In the laboratory, Si3N4 (ceramic, HV1, mean value, hot-pressed) shows a Vickers hardness of 1600 kgf/mm².
In the laboratory, H2O (polycrystal, ice, glacier ice core, 504 m depth, vertical section, within grains, 262 K) shows a Vickers hardness of 5.2 kgf/mm².
In the laboratory, NaF (load-corrected true hardness) shows a Vickers hardness of 62 kgf/mm².
According to lab measurements, MoSi2 has a Vickers hardness of 1260 kgf/mm².